By experiment, one obtains for Nb (Im-3m, bcc, 1000 K) a thermal conductivity of 64 W/(m K).
Measurements on ZrSiO4 (ceramic, zircon, 1273 K) yield a thermal conductivity of 3.7 W/(m K).
By experiment, one obtains for Sn (white, 273 K) a thermal conductivity of 68 W/(m K).
Measurements on B10C yield a thermal conductivity of 10 W/(m K).